Reported measurements

compound	melting point (lab-measured) [°C]
Th7S12 (P63/m, Th7S12 type)	1700
Y2O3 (Ia-3, bixbyite)	2410
NdBr3 (orthorhombic)	684
CsBrI2	195.5
ThBC (congruent)	2101
Ga6Gd (incongruent)	406
HfSi2 (incongruent)	1543
Pd2Si	1398
TiO2	1842
Th	1770
TlCr(SO4)2(H2O)12	92
Hf (β)	2231